composition, source, unit cell
Cr7C3, lab-measured, "a = 4.52 Å, b = 6.99 Å, c = 12.1 Å"
SiC (8H1 (ccch stacking)), lab-measured, "a = 3.08 Å, c = 20.15 Å"
"URe2 (orthorhombic, low-temperature form, below 180 C)", lab-measured, "a = 5.6 Å, b = 9.18 Å, c = 8.46 Å"
"AlB12 (P43212, α)", lab-measured, a = 10.16 Å
Na3RbHg2Ge2S8 (orthorhombic), lab-measured, "a = 13.16 Å, b = 6.56 Å, c = 18.08 Å"
"CeCo3B2 (P6/mmm, 298 K)", lab-measured, c = 3.04 Å
"Pb2Pd (I4/mcm, CuAl2 type (C16))", lab-measured, "a = 6.84 Å, c = 5.82 Å"
"Li1.138Mn0.483Ni0.186Co0.193O2 (R-3m, powder, R-3m layered, weak C2/m superstructure ordering, subcell)", lab-measured, "a = 2.86 Å, c = 14.25 Å"
"Ba2BiIrO6 (triclinic, 80 K)", lab-measured, "a = 5.99 Å, b = 5.99 Å, c = 8.44 Å"
Fe3W3C (eta-carbide), lab-measured, a = 11.1 Å
NbOI2 (NbOCl2 type), lab-measured, "a = 15.08 Å, b = 3.92 Å, c = 7.48 Å"
AmBr3, lab-measured, "a = 12.66 Å, b = 4.06 Å, c = 9.12 Å"
LuN, lab-measured, a = 4.76 Å
NdMn2O5 (298 K), lab-measured, "a = 7.54 Å, b = 8.63 Å, c = 5.7 Å"
"YAl2 (Fd-3m, C15)", lab-measured, a = 7.85 Å
NaNO2 (orthorhombic), lab-measured, "a = 3.56 Å, c = 5.39 Å"
"BaB6 (Pm-3m, D2_1)", lab-measured, a = 4.26 Å
Ta6O (tetragonal), lab-measured, "a = 3.36 Å, c = 3.25 Å"
"Mn3Zn0.93N (Pm-3m, polycrystal, antiperovskite, 295 K)", lab-measured, a = 3.9 Å
"Tm4Ir7Ge6 (Im-3m, U4Re7Si6 type)", lab-measured, a = 8.27 Å
"Co(UO2)2(AsO4)2(H2O)8 (P4/nmm, meta-kirchheimerite)", lab-measured, "a = 7.17 Å, c = 17.36 Å"
"Ca10(PO4)6Se (P-3, apatite)", lab-measured, a = 9.5 Å
"ZrTiO4 (ceramic, ordered (low-temperature form), slow cooled, cation-ordered)", lab-measured, "a = 4.81 Å, b = 5.38 Å, c = 5.03 Å"
"NbN (P63/mmc, δ', NiAs type)", lab-measured, "a = 2.97 Å, c = 5.54 Å"
(NH4)2SO4 (beta-K2SO4 type), lab-measured, "a = 5.97 Å, b = 10.61 Å, c = 7.78 Å"
SiO2 (low quartz), lab-measured, "a = 4.9 Å, c = 5.39 Å"
CsNdGeS4 (orthorhombic), lab-measured, "a = 6.52 Å, b = 6.78 Å, c = 17.78 Å"
"SrTiO3 (perovskite, pseudocubic lattice parameter)", lab-measured, a = 3.9 Å
K2PbClGa7S12 (orthorhombic), lab-measured, "a = 7.24 Å, b = 10.52 Å, c = 14.64 Å"
"MnCr2O4 (Fd-3m, cubic spinel, 298 K)", lab-measured, a = 8.44 Å
Ag3Sb (dyscrasite), lab-measured, "a = 3 Å, b = 5.24 Å, c = 4.83 Å"
"Nb0.27Co0.73 (P63/mmc, C36, MgNi2 type, about 73 at% Co, nominal NbCo2)", lab-measured, "a = 4.73 Å, c = 15.43 Å"